Al3Mg2 (face-centred cubic) by measurement -> superconducting temperature 0.84 K